Measured properties

TiO2 (film, plasma-sprayed coating, 6.0% porosity) by measurement -> Vickers hardness 910 kgf/mm²
Al0.97Ni0.03 (splat-cooled metastable solid solution, microhardness) by measurement -> Vickers hardness 350 kgf/mm²